Reported measurements

Task: give the experimental result for Gd0.50Cr0.50 (amorphous).
Answer: Curie temperature 75 K

Q: What Curie temperature has been measured for Ni0.3Zn0.7Fe2O4 (polycrystal)?
A: 381 K.

Q: What Curie temperature has been measured for Lu3Fe5O12 (Ia-3d, garnet)?
A: 548 K.

Task: give the experimental result for CrPt3 (Pm-3m, Cu3Au (L1_2) type, approximate).
Answer: Curie temperature 450 K